Ti (P63/mmc, hexagonal) | measured | unit cell a = 2.95 Å, c = 4.686 Å
BaFe2F7 (BaMnFeF7 type) | measured | unit cell a = 5.47 Å, b = 10.93 Å, c = 9.1 Å
Mg2Ge (Fm-3m, antifluorite, 298 K) | measured | unit cell a = 6.38 Å
MoNi3 (γ, orthorhombic) | measured | unit cell a = 5.064 Å, b = 4.223 Å, c = 4.449 Å
TiC (cubic, 298 K) | measured | unit cell a = 4.327 Å
Al3Dy (R-3m, high-temperature, HoAl3 type) | measured | unit cell a = 6.07 Å, c = 35.94 Å
Be(BH4)2 (tetragonal) | measured | unit cell a = 13.59 Å
SrSnO3 (GdFeO3 type, Pbnm setting) | measured | unit cell a = 5.704 Å, b = 5.711 Å, c = 8.067 Å
Ca3Co2O6 | measured | unit cell c = 10.4 Å
Mo2C (hcp, 298 K) | measured | unit cell a = 3.023 Å, c = 4.734 Å
AgIrF6 (powder, KNbF6 type) | measured | unit cell a = 4.85 Å, c = 9.7 Å
Ca4Al6O12(SO4) (I4132, sodalite type, true cell, not the 9.20 A subcell) | measured | unit cell a = 18.41 Å
Si3N4 (α) | measured | unit cell c = 5.617 Å
C (P63/mmc, powder, 2H graphite, anode from discharged Li(Ni,Co,Mn)O2 cell, before storage) | measured | unit cell a = 2.45 Å, c = 6.712 Å
Er0.8Pr1.2Co13Fe4 (P63/mmc, Th2Ni17 type) | measured | unit cell a = 8.389 Å, c = 8.226 Å
SbTeI (298 K) | measured | unit cell a = 9.18 Å, b = 10.8 Å, c = 4.23 Å